{"formula": "BaTi0.95Co0.05O3 (ceramic, microwave frequency, oxygen-deficient (O3-delta))", "source": "experimental", "static permittivity": 74}
{"formula": "CdS (SAW substrate)", "source": "experimental", "static permittivity": 9.5}
{"formula": "Cr2O3 (R-3c, corundum, at about 2 MHz)", "source": "experimental", "static permittivity": 12}
{"formula": "S (at 1 kHz, along c, 298 K)", "source": "experimental", "static permittivity": 4.5}
{"formula": "K0.5La0.5MoO4 (ceramic, at microwave frequency)", "source": "experimental", "static permittivity": 10}
{"formula": "SiO2 (amorphous, fused silica, 100 Hz to 100 kHz, 298 K)", "source": "experimental", "static permittivity": 3.8}
{"formula": "BaSnO3 (ceramic, at 1 MHz, 293 K)", "source": "experimental", "static permittivity": 20}
{"formula": "PbO", "source": "experimental", "static permittivity": 26}